composition, source, Debye temperature [K]
"SnTe (Fm-3m, rock-salt, 300 K)", experimental, 150
InP, experimental, 420
"Ag (from specific heat at half the Dulong-Petit value, calorimetric)", experimental, 215
"Mg (low-temperature limit, calorimetric, 0 K)", experimental, 395
"KI (from low-temperature T^3 dependence, calorimetric)", experimental, 131
"U (α, orthorhombic, from specific heat between θ/2 and θ, calorimetric)", experimental, 160
"Ar (solid, Debye fit where cv is half the Dulong-Petit value, calorimetric)", experimental, 85
"C (Fd-3m, diamond, representative value)", experimental, 1860
"GaAs (calorimetric, 300 K)", experimental, 363
"Na (calorimetric, 298 K)", experimental, 155
"La1.82Sr0.18CuO4 (oxygen content 4-y, calorimetric)", experimental, 360
"Fe (fit to heat capacity over a wide temperature range, pre-1926 data, calorimetric)", experimental, 453
"C (Fd-3m, diamond)", experimental, 2340
Ru (low-temperature value), experimental, 600
"Ca (Debye fit near T = 0.3 theta, calorimetric)", experimental, 230
"Hg (solid, calorimetric)", experimental, 80
"Li (calorimetric, 0 K)", experimental, 352
"Na (Bloch-Grüneisen fit over lower temperatures, resistivity)", experimental, 202
"Re (from low-temperature heat capacity, calorimetric)", experimental, 430
"PtSb2 (approximate, n-type, n = 2.26e18 cm-3 at 77 K, calorimetric, 300 K)", experimental, 325
Zr, experimental, 265
Tl (extrapolated to infinite temperature), experimental, 89
"Zn (Debye fit to heat capacity data, calorimetric)", experimental, 250
Ta (calorimetric), experimental, 245
"Kr (solid, near 0 K, from T^3 law, calorimetric)", experimental, 72
GaSb (bulk value), experimental, 265
"Ti (α, calorimetric)", experimental, 420
GdRh, experimental, 198
"Eu8Ga16Ge30 (type-I clathrate, from thermal conductivity)", experimental, 270
Ge, experimental, 366
"Ba8Au4.10Si41.90 (type-I clathrate, fit including Einstein modes, calorimetric)", experimental, 358
"Cr (bcc, mean value)", experimental, 460